composition, source, unit cell
HAlO2 (diaspore), lab-measured, "a = 4.4 Å, b = 9.39 Å, c = 2.84 Å"
"H2O (P63/mmc, ice, hexagonal)", lab-measured, "a = 4.521 Å, c = 7.366 Å"
"AgCd (Im-3m, β (A2), high-temperature phase, above 440 °C)", lab-measured, a = 3.382 Å
"Ca3Al2(OH)12 (Ia-3d, hydrogarnet, cubic)", lab-measured, a = 12.56 Å
"MgSiO3 (perovskite, 300 K)", lab-measured, b = 4.929 Å
"Se (R-3, rhombohedral Se6 (cyclohexaselenium), 293 K)", lab-measured, "a = 11.362 Å, c = 4.429 Å"
"LaMg0.5Ti0.5O3 (perovskite, pseudocubic subcell, cube root of volume per formula unit)", lab-measured, a = 3.932 Å
"Li2CaUF8 (I-4m2, scheelite-type)", lab-measured, "a = 5.229 Å, c = 11.013 Å"
"UAlMn (P63/mmc, MgZn2 type (C14))", lab-measured, a = 5.21 Å
"OsSi2 (orthorhombic β-FeSi2 type, 300 K)", lab-measured, "a = 10.15 Å, b = 8.117 Å, c = 8.223 Å"
(NH4)2FeCl5(H2O) (298 K), lab-measured, "a = 13.706 Å, b = 9.924 Å, c = 7.024 Å"
"Pb(Zr0.52Ti0.48)0.9625Fe0.05O3 (R3m, powder, rhombohedral, nominal composition, hexagonal axes, coexisting with tetragonal phase, 298 K)", lab-measured, "a = 5.73 Å, c = 13.899 Å"